Reported measurements

## TbPd2Si2 (for Tb)
Lab-measured results
ordered moment: 9.3 μB

## FeNb2O6 (Pbcn, for Fe, 4.2 K)
Lab-measured results
ordered moment: 3.87 μB

## YBa2Cu2.98Fe0.02O6.1 (saturation, M1 site (Cu1 chains), site average with Fe, for Cu)
Lab-measured results
ordered moment: 0.04 μB

## USb (for U)
Lab-measured results
ordered moment: 2.73 μB

## URhAl (P-62m, ZrNiAl type, Rh(I) site, in U-Rh plane, for Rh)
Lab-measured results
ordered moment: 0.28 μB

## PrBa2Cu3O6.35 (Cu2 site, saturation, for Cu)
Lab-measured results
ordered moment: 0.64 μB

## NpPd3 (Pm-3m, AuCu3 type, for Np)
Lab-measured results
ordered moment: 2 μB

## TbMn2O5 (Mn4+ site, helical order, for Mn, 1.5 K)
Lab-measured results
ordered moment: 2.95 μB

## HoMn2 (Fd-3m, C15, for Ho, 4 K)
Lab-measured results
ordered moment: 8.12 μB

## TlBa2YCu2O7 (tetragonal, average per Cu, well below Neel temperature, for Cu)
Lab-measured results
ordered moment: 0.52 μB

## MnAs (P63/mmc, NiAs type, antiparallel to Mn moment, ferromagnetic state, for As)
Lab-measured results
ordered moment: 0.23 μB

## HoPd2Sn (for Ho, 0.34 K)
Lab-measured results
ordered moment: 5.81 μB